According to lab measurements, K3AsO4 (298 K) has a standard entropy of 237.82 J/(mol K). In the laboratory, ThS2 (orthorhombic) shows a standard entropy of 96 J/(mol K). In the laboratory, Ag2Se (α, weighted mean of measurements, 298 K) shows a standard entropy of 149.9 J/(mol K). In the laboratory, ZnBr2(H2O)2 (298 K) shows a standard entropy of 235.1 J/(mol K). According to lab measurements, MgSiO3 (P21/c, low-clinoenstatite, 298 K) has a standard entropy of 67.86 J/(mol K). In the laboratory, NaOH (298.15 K) shows a standard entropy of 64.455 J/(mol K). According to lab measurements, Li2C2 (298 K) has a standard entropy of 58.6 J/(mol K). In the laboratory, MgCl2 (298 K) shows a standard entropy of 89.5 J/(mol K). In the laboratory, HgO (red form, 298 K) shows a standard entropy of 70.29 J/(mol K). In the laboratory, B (298.15 K) shows a standard entropy of 5.84 J/(mol K). In the laboratory, BaI2(H2O)2 (orthorhombic) shows a standard entropy of 247 J/(mol K). In the laboratory, Rh (298.15 K) shows a standard entropy of 31.6 J/(mol K). In the laboratory, Ca3Al2Si3O12 (grossular, 298 K) shows a standard entropy of 254.72 J/(mol K). In the laboratory, LaC2 (tetragonal) shows a standard entropy of 73 J/(mol K). In the laboratory, CuCr2O4 (298 K) shows a standard entropy of 129.8 J/(mol K). According to lab measurements, Au (298.15 K) has a standard entropy of 47.4 J/(mol K). In the laboratory, TiSi2 (298 K) shows a standard entropy of 61.086 J/(mol K). In the laboratory, EuBr3 (Cmcm, orthorhombic, 298.15 K) shows a standard entropy of 182.8 J/(mol K). In the laboratory, FeF3 (298 K) shows a standard entropy of 98.32 J/(mol K). According to lab measurements, TaC (Fm-3m, rock-salt, 298 K) has a standard entropy of 42.3 J/(mol K). In the laboratory, HgS (red, 298 K) shows a standard entropy of 82 J/(mol K). According to lab measurements, K3AlF6 (tetragonal, 298 K) has a standard entropy of 284.5 J/(mol K). In the laboratory, TlBr (298 K) shows a standard entropy of 125.2 J/(mol K). In the laboratory, Fe2N (298 K) shows a standard entropy of 101.86 J/(mol K). According to lab measurements, NaTe3 (298 K) has a standard entropy of 145.3 J/(mol K). In the laboratory, Ca2Al2SiO7(H2O)8 (AFm, 298 K) shows a standard entropy of 546 J/(mol K). In the laboratory, MgSiO3 (enstatite, 298.15 K) shows a standard entropy of 66.3 J/(mol K). According to lab measurements, CuSO4 (chalcocyanite, 298 K) has a standard entropy of 109.5 J/(mol K). In the laboratory, ZnSb (298 K) shows a standard entropy of 89.7 J/(mol K). According to lab measurements, Mg2Pb (cubic, 298 K) has a standard entropy of 119.2 J/(mol K). In the laboratory, Na2CO3(H2O)10 shows a standard entropy of 565 J/(mol K). In the laboratory, Ti (298 K) shows a standard entropy of 30 J/(mol K).